As measured, KCl (from Wannier series limit, n=1 and 2 lines, optical exciton series) is found to have a band gap of 8.68 eV.

Fe2O3 (R-3c, α (corundum), Mg-doped powder) was studied experimentally, and its band gap equals 2.2 eV.

KCl (approximate value) was studied experimentally, and its band gap equals 8.5 eV.

As measured, CuGaS2 is found to have a band gap of 2.53 eV.

Si (diamond, indirect, 0 K) was studied experimentally, and its band gap equals 1.17 eV.

C (amorphous, tetrahedral amorphous carbon, direct, diamond-like carbon, EELS) was studied experimentally, and its band gap equals 2.63 eV.

As measured, Al0.532In0.468P (indirect, 298 K) is found to have a band gap of 2.34 eV.

As measured, AlN (wurtzite, strain-free, from exciton spectra, 2 K) is found to have a band gap of 6.08 eV.

SrMg3SiN4 was studied experimentally, and its band gap equals 3.9 eV.

As measured, CdO (Fm-3m, rocksalt, indirect, 300 K) is found to have a band gap of 0.84 eV.

Ba12Sn4S23 (monoclinic) was studied experimentally, and its band gap equals 2.98 eV.

As measured, ZnS (α) is found to have a band gap of 3.61 eV.

As measured, InAs (approximate) is found to have a band gap of 0.36 eV.

ZnO (P63mc, wurtzite, direct, 4 K) was studied experimentally, and its band gap equals 3.44 eV.

As measured, MgO is found to have a band gap of 8.3 eV.

As measured, As2Se3 (amorphous, glass, from electrical conductivity) is found to have a band gap of 1.8 eV.

InAs0.255Sb0.745 (300 K) was studied experimentally, and its band gap equals 0.11 eV.

As measured, Pb0.986Eu0.014Te (interband magnetoabsorption, 1.8 K) is found to have a band gap of 0.25 eV.

MgTiO3 (geikielite) was studied experimentally, and its band gap equals 3.7 eV.

Nd2Te3 was studied experimentally, and its band gap equals 0.8 eV.

Sb2S3 (direct) was studied experimentally, and its band gap equals 1.78 eV.

As measured, ZnS is found to have a band gap of 3.63 eV.

InN (P63mc, wurtzite, direct, 300 K) was studied experimentally, and its band gap equals 0.64 eV.

GaAs (film, epilayer on Si under biaxial tensile strain 1.7e-3, to heavy-hole band, exciton binding energy added, photoluminescence excitation, 4.5 K) was studied experimentally, and its band gap equals 1.49 eV.